Values from experiment

In the laboratory, Pt3Th7 (D10_2) shows a superconducting temperature of 0.98 K.